Experimental results

compound & method & thermal conductivity [W/(cm K)] \\
\hline
ZrH1.5 (delta (fcc), 985.7 K) & experiment & 0.146 \\
MgAl7O11.5 (Fd-3m, spinel, 300.67 K) & experiment & 0.133 \\